- Al (metal wire or fibre, along its axis): Young's modulus (lab-measured) 70 GPa